formula	Curie temperature (measured) [K]
FeGe (P213, B20, helimagnetic ordering)	278
NdFe10SiC0.5 (BaCd11 type)	410
Tb0.8Gd0.2Al2 (in 19 kOe field)	126
Ni	628
TbOs2 (P63/mmc, MgZn2 type)	34
Ni (fcc)	632
Ho0.5Tb0.5 (helix to planar ferromagnet)	80
La0.7Sr0.3MnO3 (film, perovskite, approximate)	350
MnSi (P213, B20, helimagnetic ordering)	30
PrOs2	28
Gd0.3Tb0.7	253
CrTe2 (P-3m1, film, 1T, 4 to 35 monolayers on GaAs(111)B)	191
La(Fe0.94Co0.06)11.83Al1.17	273
Ba2Zn2Fe28O46 (X-type)	705
Co2Cr0.02Fe0.98Si	990
Yb0.89Fe4Sb12 (filled skutterudite)	18